Reported measurements

Q: What density has been measured for K2Se(S2O3)2(H2O)1.5 (orthorhombic)?
A: 2.38 g/cm³.

Task: give the experimental result for CuB2O4 (I-42d, tetragonal).
Answer: density 3.859 g/cm³

Task: give the experimental result for K0.126Tl0.874Al(SO4)2(H2O)12 (292 K).
Answer: density 2.246 g/cm³

Task: give the experimental result for ZrO2 (P212121, orthorhombic).
Answer: density 6.22 g/cm³

Task: give the experimental result for Ca3Cr2(SiO4)3 (uvarovite).
Answer: density 3.85 g/cm³

Q: What density has been measured for SrNi0.5Mo0.5O3 (perovskite, from unit-cell volume)?
A: 5.817 g/cm³.

Task: give the experimental result for Ca3(PO4)2 (β (whitlockite)).
Answer: density 3.12 g/cm³

Task: give the experimental result for B (P42/nnm, α-tetragonal, possibly impurity-stabilised).
Answer: density 2.31 g/cm³

Q: What density has been measured for Al2O3 (R-3c, ceramic, corundum, 99.9% pure, 1-6 um grains)?
A: 3.96 g/cm³.

Task: give the experimental result for Ba8Si2US14 (monoclinic, calculated from X-ray cell, 100 K).
Answer: density 4.374 g/cm³

Q: What density has been measured for LiF (Fm-3m, NaCl structure, 1023 K)?
A: 2.4 g/cm³.

Q: What density has been measured for Nd2S3 (I-43d, γ, Th3P4-defect structure)?
A: 5.5 g/cm³.